Values from experiment

Task: give the experimental result for TiN (Fm-3m, B1).
Answer: superconducting temperature 4.86 K

Task: give the experimental result for Bi (film, condensed thin film).
Answer: superconducting temperature 6.154 K